compound & method & cohesive energy [kJ/mol] \\
\hline
Nb (enthalpy of atomisation at 298 K, 298 K) & experiment & 722 \\
(NH4)2Cr2O7 (standard enthalpy of atomisation at 298 K, 298 K) & experiment & 7030 \\
Tb (enthalpy of atomisation) & experiment & 389 \\
Rb (standard enthalpy of atomization, not 0 K) & experiment & 82 \\
Ir (standard enthalpy of formation of gaseous atoms) & experiment & 690 \\
Be (heat of sublimation at 25 C, 298 K) & experiment & 324 \\
W (Im-3m, bcc, sublimation enthalpy at 298 K, 298 K) & experiment & 849 \\
C (atomisation enthalpy at 298 K from standard-state element, 298 K) & experiment & 717 \\